Task: give the experimental result for UCoGe.
Answer: Curie temperature 2.4 K